Measured properties

Measurements on Dy (P63/mmc, hcp) yield a Debye temperature of 186 K.

By experiment, one obtains for Sb2Te3 (approximate value) a Debye temperature of 160 K.

Measurements on Ag (from Debye-Waller factor, anharmonic terms fitted separately, diffraction) yield a Debye temperature of 214 K.

Measurements on CuBr (F-43m, sphalerite, 300 K) yield a Debye temperature of 207 K.

Measurements on KCl (from T^3 law below 5 K, calorimetric) yield a Debye temperature of 233 K.

Measurements on As2S3 (amorphous, low-temperature limit) yield a Debye temperature of 165 K.

By experiment, one obtains for NbB (0 K) a Debye temperature of 566 K.

Measurements on Nb (from data near half the Debye temperature, calorimetric) yield a Debye temperature of 265 K.

By experiment, one obtains for Pt (from specific heat at T near half the Debye temperature, calorimetric) a Debye temperature of 225 K.

By experiment, one obtains for Gd (fitted to heat capacity near half the Dulong-Petit value, calorimetric) a Debye temperature of 152 K.

By experiment, one obtains for Ca (calorimetric, 22 to 62 K) a Debye temperature of 226 K.

Measurements on NdRu4As12 (Im-3, filled skutterudite, Debye plus Einstein model fit, calorimetric) yield a Debye temperature of 370 K.

Measurements on CuCl (cubic) yield a Debye temperature of 179 K.

Measurements on RbAl(SeO4)2(H2O)12 (counted per ion, not per atom, elastic) yield a Debye temperature of 127 K.

Measurements on Pt (fcc) yield a Debye temperature of 240 K.

By experiment, one obtains for RbI (Fm-3m, NaCl type, from X-ray Debye-Waller factors, diffraction) a Debye temperature of 99 K.

Measurements on Ti0.2Ta0.8S2 (from T^3 term, counting one atom per mole, calorimetric) yield a Debye temperature of 165 K.

By experiment, one obtains for Al62Cu25.5Fe12.5 (powder, icosahedral quasicrystal, from Fe centre shift, fit up to 1100 K) a Debye temperature of 580 K.

Measurements on Ar (solid) yield a Debye temperature of 93 K.

By experiment, one obtains for Au (from Bloch-Grüneisen function, resistivity) a Debye temperature of 200 K.

Measurements on C (Fd-3m, diamond, approximate) yield a Debye temperature of 2300 K.

Measurements on YbFe4Sb12 (polycrystal, filled skutterudite, fit from 5 to 15 K, calorimetric) yield a Debye temperature of 190 K.

Measurements on Ba24Si100 (type-IX clathrate, calorimetric) yield a Debye temperature of 515 K.

By experiment, one obtains for Sc (from data between one third of the Debye temperature and the Debye temperature, resistivity) a Debye temperature of 275 K.